{"formula": "K0.5Na0.5NbO3 (ceramic, 0.5 mol% K4CuNb8O23 added, poled, 298 K)", "source": "experimental", "piezoelectric coefficient e31 [C/m²]": -2.2}
{"formula": "PbZr0.48Ti0.52O3 (film, effective thin-film e31,f, on MgO)", "source": "experimental", "piezoelectric coefficient e31 [C/m²]": -3.98}
{"formula": "K0.47Na0.53NbO3 (poled along pseudocubic [001])", "source": "experimental", "piezoelectric coefficient e31 [C/m²]": -5.9}
{"formula": "BaTiO3 (ceramic, perovskite, poled ceramic, sample I, derived from measured d and compliances, 298 K)", "source": "experimental", "piezoelectric coefficient e31 [C/m²]": -4.38}
{"formula": "K0.16Na0.84NbO3 (film)", "source": "experimental", "piezoelectric coefficient e31 [C/m²]": -2.4}
{"formula": "Li2B4O7 (298 K)", "source": "experimental", "piezoelectric coefficient e31 [C/m²]": 0.23}
{"formula": "Pb(Mg0.2167Nb0.4333Ti0.35)O3 (ceramic, poled, derived from measured d and compliances, 298 K)", "source": "experimental", "piezoelectric coefficient e31 [C/m²]": -5.14}
{"formula": "LiTaO3", "source": "experimental", "piezoelectric coefficient e31 [C/m²]": -0.143}
{"formula": "(Pb0.94Sr0.06)(Ti0.47Zr0.53)O3 (ceramic, poled)", "source": "experimental", "piezoelectric coefficient e31 [C/m²]": -5.2}
{"formula": "AlN (P63mc, film, wurtzite, epitaxial on sapphire)", "source": "experimental", "piezoelectric coefficient e31 [C/m²]": -0.58}
{"formula": "CdS", "source": "experimental", "piezoelectric coefficient e31 [C/m²]": -0.24}
{"formula": "ZnO (hexagonal, class 6mm)", "source": "experimental", "piezoelectric coefficient e31 [C/m²]": -0.61}
{"formula": "Bi0.465Na0.465Ba0.07TiO3 (film)", "source": "experimental", "piezoelectric coefficient e31 [C/m²]": -14.4}
{"formula": "LiNbO3", "source": "experimental", "piezoelectric coefficient e31 [C/m²]": 0.23}
{"formula": "(PbMg0.3333Nb0.6667O3)0.67(PbTiO3)0.33 (poled, small signal)", "source": "experimental", "piezoelectric coefficient e31 [C/m²]": -3.39}
{"formula": "Mg0.06Hf0.06Al0.88N (film, magnitude only, thin film on Si cantilever, at 1 kHz, 298 K)", "source": "experimental", "piezoelectric coefficient e31 [C/m²]": 1.4}